Laboratory data

According to lab measurements, Fe (bcc) has a vacancy migration energy of 0.55 eV.

In the laboratory, KCl (for K) shows a vacancy migration energy of 0.7 eV.

In the laboratory, NaCl (cation vacancy, for Na) shows a vacancy migration energy of 0.65 eV.

According to lab measurements, NaCl (anion vacancy, sulphide-doped crystals, for Cl) has a vacancy migration energy of 1.24 eV.